Measured properties

Rb2Mn(SO4)2(H2O)6 (at 486.1 nm, least principal value, 298 K) | experimental | refractive index 1.4821
CaTiSiO5 (at 589 nm, sphene, mineral, anisotropic) | experimental | refractive index 1.91
HgS (at 633 nm, along c) | experimental | refractive index 3.232
Fe3(OH)2(PO4)2(H2O)8 (at 589 nm, greatest principal value) | experimental | refractive index 1.723
As2S3 (amorphous, infrared glass) | experimental | refractive index 2.41
HgGa2S4 (at 10400 nm, along c, 298 K) | experimental | refractive index 2.337
KAlSi3O8 (at 589 nm, feldspar, end member of Rb-K series, least principal value) | experimental | refractive index 1.517
Pd (film, at 1937 nm) | experimental | refractive index 3.339
HgO (at 589 nm, montroydite, greatest principal value) | experimental | refractive index 2.65
MgF2 (polycrystal, pressed powder, infrared, 0.7-7.0 um window range) | experimental | refractive index 1.3
Mg2PO4F (at 589 nm, wagnerite, least principal value, 298 K) | experimental | refractive index 1.569
Gd2Ge2O7 (at 589 nm, greatest principal value) | experimental | refractive index 1.922